compound & method & quadrupole splitting [mm/s] \\
\hline
Fe0.921C0.079 (martensite, Fe next-nearest neighbour to octahedral C, for Fe, 77 K) & experiment & 0.12 \\
(Mg0.13Fe0.87)3Si2O5(OH)4 (lizardite, octahedral Fe2+, 30% of area, for Fe, 298 K) & experiment & 2.79 \\
YBa2(Cu0.99Fe0.01)3O7 (orthorhombic, doublet B, Fe on Cu1 site; same for Fe fraction x = 0.001 to 0.01, for Fe, 293 K) & experiment & 1.35 \\
TeCl4 (at liquid nitrogen temperature, for Te) & experiment & 5.4 \\
Ba(Sn(OH)3)2(H2O)2 (for Sn) & experiment & 2 \\
CaFe3Si2O8(OH) (ilvaite, Fe3+, area fraction 0.38, for Fe, 298 K) & experiment & 1.32 \\
FeOOH (goethite, magnetic sextet, natural goethite in chert, for Fe, 298 K) & experiment & 0.249 \\
KAu(CN)2Br2 (liquid helium temperature, for Au) & experiment & 5.4 \\
YCo3FeB (2c site, for Fe, 78 K) & experiment & 1.08 \\
Fe2O3 (amorphous, film, thick film, for Fe) & experiment & 1.01 \\
Fe3Al2(SiO4)3 (Ia-3d, almandine, for Fe) & experiment & 3.54 \\
FeWO4 (P2/c, wolframite, for Fe, 77 K) & experiment & 1.85 \\
Fe3Ge (Pm-3m, cubic L1_2 (ε1), for Fe, 298 K) & experiment & 0.26 \\
MnTiO3 (I, dilute Fe probe, for Fe, 4.2 K) & experiment & 1.6 \\
Fe(OH)2 (for Fe, 300 K) & experiment & 2.98 \\
LuFe4B (6i site, for Fe, 77 K) & experiment & 0.03 \\
Sn2IF3 (for Sn, 80 K) & experiment & 1.34 \\
Fe2O3 (Ia-3, powder, β, bixbyite, for Fe, 298 K) & experiment & 0.73 \\
NiTiO3 (dilute Fe probe, for Fe, 4.2 K) & experiment & 0.42 \\
Fe0.875S (monoclinic pyrrhotite, magnetically split, 292 kG site, 14% of Fe, for Fe, 298 K) & experiment & 0.09 \\
AuCN (for Au, 4.2 K) & experiment & 8.39 \\
ZnFe2O4 (component of multiphase laser-deposited sample, for Fe, 298 K) & experiment & 0.36 \\
FeF3 (for Fe, 4.2 K) & experiment & 0.04 \\
Ca0.5La0.5FeO2.701 (powder, perovskite, tetrahedral Fe3+, S=5/2, 43.9 T component, negative sign, for Fe) & experiment & 0.68 \\
SrFe10O19 (P63/mmc, powder, magnetoplumbite, 2a site, nominal Fe-deficient composition, for Fe, 298 K) & experiment & 0.18 \\
SrFe3Cr9O19 (4f1 site, paramagnetic, for Fe, 295 K) & experiment & 0.33 \\
Fe9O3(Si6O17)(OH)5 (P21/c, deerite, Fe2+, inner doublet; natural sample, minor Mg, Al, for Fe, 335 K) & experiment & 2.47 \\
FeNb0.5W0.5O4 (Fe3+ doublet, for Fe, 77 K) & experiment & 0.53 \\
FeSi (component of multiphase Ni0.50Fe0.50Si2 sample, for Fe, 298 K) & experiment & 0.52 \\
NH4SnCl3(H2O) (for Sn, 80 K) & experiment & 1.04 \\
Nd5Fe2B6 (Fe 6c site, for Fe, 295 K) & experiment & 0.68 \\
FeSn (for Fe, 295 K) & experiment & 0.56 \\